Laboratory data

| composition | refractive index, lab-measured |
|---|---|
| FeCO3 (R-3c, at 589 nm, chalybite (siderite), least principal value) | 1.63 |
| KAlSi2O6 (at 589 nm, leucite, natural crystals in volcanic rock, weakly birefringent, mean index) | 1.507 |
| Ag (at 690 nm, 298 K) | 0.14 |
| CaMgSi2O6 (at 589 nm, diopside, greatest principal value) | 1.7026 |
| NiSeO4(H2O)6 (at 434 nm, in the basal plane) | 1.5539 |
| Al2O3 (at 1060 nm, ruby, Cr-doped (ruby)) | 1.76 |
| NH4H2AsO4 (I-42d, at 589 nm, tetragonal, along c) | 1.5217 |
| BaSi2Al2O8 (at 589 nm, celsian, middle principal value) | 1.593 |